Task: give the experimental result for AmCl3 (P63/m).
Answer: density 5.76 g/cm³

Q: What density has been measured for Sb (293 K)?
A: 6.684 g/cm³.

Q: What density has been measured for Na2Mg(SO4)2(H2O)5 (konyaite)?
A: 2.09 g/cm³.

Q: What density has been measured for Mg (polycrystal, microwave-sintered pellet)?
A: 1.74 g/cm³.

Task: give the experimental result for Fe0.9Si0.1 (disordered bcc solid solution, approximate value, 298 K).
Answer: density 7.55 g/cm³

Task: give the experimental result for NH4Cl (solid, 293 K).
Answer: density 1.5256 g/cm³

Task: give the experimental result for RuO4 (rhombic, 294 K).
Answer: density 3.29 g/cm³

Task: give the experimental result for TaC (fcc).
Answer: density 14.32 g/cm³

Task: give the experimental result for PbNb2O6.
Answer: density 6 g/cm³

Q: What density has been measured for BeO (ceramic, typical dense refractory, porosity 0-5%)?
A: 3.03 g/cm³.

Task: give the experimental result for BN (hexagonal B12).
Answer: density 2.25 g/cm³

Q: What density has been measured for AsSbS3 (getchellite)?
A: 3.92 g/cm³.

Task: give the experimental result for Ca2MgSi2O7 (akermanite, from specific gravity).
Answer: density 2.94 g/cm³

Task: give the experimental result for SiO2 (fibrous orthorhombic).
Answer: density 1.97 g/cm³

Q: What density has been measured for Ag2SiS3 (monoclinic, calculated from X-ray cell)?
A: 4.3988 g/cm³.

Q: What density has been measured for Fe2P (P-62m, Fe2P type)?
A: 6.77 g/cm³.

Q: What density has been measured for Fe4Al2(CO3)(OH)12(H2O)3 (caresite, measured specific gravity)?
A: 2.59 g/cm³.

Task: give the experimental result for Tb2Pb(SiS4)2 (powder, calculated from X-ray cell).
Answer: density 4.696 g/cm³

Q: What density has been measured for KTaO3 (Pm-3m, cubic perovskite)?
A: 7.012 g/cm³.

Q: What density has been measured for BaWO4 (tetragonal)?
A: 6.4 g/cm³.

Q: What density has been measured for AgI (iodyrite, hexagonal)?
A: 5.68 g/cm³.

Q: What density has been measured for ZrBe2?
A: 4.429 g/cm³.

Task: give the experimental result for Mn23C6.
Answer: density 7.478 g/cm³

Q: What density has been measured for FeO(OH) (Pnma, goethite, specific gravity)?
A: 4.3 g/cm³.